Reported measurements

Task: give the experimental result for Sm2FeTaO7.
Answer: band gap 2.0 eV